Reported measurements

formula, source, thermal conductivity [W/(m K)]
"Fe (polycrystal, Armco iron, 673 K)", experimental, 49
"MnSi1.72 (along [100], 293 K)", experimental, 3.7
"C (graphite, pyrolytic, in the basal plane, 1000 K)", experimental, 533.9
Pb (293 K), experimental, 35.01
"Be3Al2Si6O18 (P6/mcc, beryl, natural aquamarine, along a, 311 K)", experimental, 4.36
Zr (573 K), experimental, 18.7
"SiO2 (quartz, in the basal plane, 298 K)", experimental, 6.9
"ZrBe13 (polycrystal, 1700 K)", experimental, 33.7
TiC (ceramic), experimental, 27
Au (at 0 or 20 °C), experimental, 306
"SiO2 (amorphous, fused silica (transparent))", experimental, 1.38
Cu (873 K), experimental, 355